- GaN (acceptor, Zn on Ga site, for Zn): defect level above the valence band (measured) 0.4 eV
- Si (acceptor, (0/-), activation enthalpy, for NiH2 complex): defect level above the valence band (measured) 0.58 eV